Experiment gives Al2O3 (R-3c, sapphire, perpendicular orientation) a band gap of 8.86 eV. Experiment gives CaTiO3 (approximate) a band gap of 3.6 eV. Experiments find that SnO (indirect, approximate) has a band gap of 0.7 eV. Experiments find that Ge40Te5.3I8 (clathrate-I derivative, thermal gap from intrinsic conductivity, temperature-dependent conductivity) has a band gap of 0.78 eV. Experiment gives InP (direct (Γ), extrapolated to 0 K, 0 K) a band gap of 1.42 eV. Experiment gives TiO2 (I41/amd, anatase, slightly oxygen-deficient, 300 K) a band gap of 3.2 eV. Experiment gives ZnS (bulk, UV-Vis absorption) a band gap of 3.61 eV. Experiment gives OsAsS a band gap of 1.3 eV.